Experimental results

(NH4)2MgH2(PO4)2(H2O)4 (schertelite) by measurement -> density 1.83 g/cm³
Al2O3 (ceramic, 99.9% alumina) by measurement -> density 3.9 g/cm³
Nb (Im-3m, bcc, 293 K) by measurement -> density 8.57 g/cm³
Fe2Mg5Si8O22(OH)2 (C2/m, cummingtonite) by measurement -> density 3.1 g/cm³